Laboratory data

| compound | cohesive energy [eV per atom], measured |
|---|---|
| PbI2 | 2 |
| Si (Fd-3m, diamond, 0 K) | 4.6 |
| SnO2 | 4.8 |
| CdCl2 | 2.6 |
| Na (latent heat of vaporization of the solid at the melting point, 371 K) | 1 |
| C (sublimation enthalpy) | 7.4 |
| Na (298 K) | 1.2 |
| Au (fcc) | 3.8 |